| composition | formation enthalpy [kJ/mol], experimental |
|---|---|
| Na2SeO3 (298 K) | -959 |
| Mn3O4 (hausmannite, 298.15 K) | -1384.5 |
| NH4HSO4 (orthorhombic, 298 K) | -1027 |
| Na2B4O7 (298 K) | -3290 |
| Cu(NO3)2(H2O)2.5 | -1080 |
| CdS (P63mc, wurtzite, 298 K) | -144.3 |
| NaBO2(H2O)4 (298 K) | -2176 |
| Na3Bi | -191 |
| Fe5Si3 (298 K) | -245 |
| As2Se3 (298 K) | -81.1 |
| S4N4 | 460.2 |
| Na2SO3 (trigonal, 298 K) | -1090 |
| LiI (298.15 K) | -270.08 |
| H3PO4 (298 K) | -1281 |
| NH4I3 (orthorhombic) | -216 |
| Na2B4O7(H2O)10 (borax, 298 K) | -6288.6 |